Measured properties

Au (specific heat relative to water = 1, historical 1819 measurement) | experimental | heat capacity 24.6 J/(mol K)
PbO (273 K) | experimental | heat capacity 46.71 J/(mol K)
Co (hexagonal, 298 K) | experimental | heat capacity 24.81 J/(mol K)
FeS2 (Pa-3, powder, pyrite, 293.71 K) | experimental | heat capacity 61.74 J/(mol K)
Zr (mean over the range, 273 to 373 K) | experimental | heat capacity 26.3 J/(mol K)
HgS (cinnabar, 298 K) | experimental | heat capacity 50 J/(mol K)
Cu (293 K) | experimental | heat capacity 24.49 J/(mol K)
ZnS (β) | experimental | heat capacity 46.12 J/(mol K)
BeO (ceramic, 293 K) | experimental | heat capacity 27.22 J/(mol K)
MgWO4 (298.15 K) | experimental | heat capacity 109.08 J/(mol K)
HfO2 (298 K) | experimental | heat capacity 58.99 J/(mol K)
U (α, 293 K) | experimental | heat capacity 26.92 J/(mol K)
ZnSe (from fit to measured heat capacities, 298 K) | experimental | heat capacity 48.19 J/(mol K)
PbCO3 (Pnma, cerussite, 298 K) | experimental | heat capacity 87.4 J/(mol K)
Cu (mean over the range, 293 to 373 K) | experimental | heat capacity 25 J/(mol K)
Fe (298 K) | experimental | heat capacity 25.67 J/(mol K)